## Si (electron-irradiated p-type, optical threshold, for interstitial-oxygen complex, 21 K)
Measured results
defect level above the valence band: 0.3 eV

## Si (deep level, depends on quenching rate, for Fe)
Measured results
defect level above the valence band: 0.4 eV

## Si (polycrystal, p-type, for Ti)
Measured results
defect level above the valence band: 0.28 eV

## AlN (acceptor, (-/0), Al site, for Fe)
Measured results
defect level above the valence band: 3 eV